Reported measurements

NiAl2O4 (Fd-3m, spinel, phase in directionally solidified eutectic with NiO) | experimental | unit cell a = 8.07 Å
PtP2 (Pa-3, C2 (pyrite type)) | experimental | unit cell a = 5.68 Å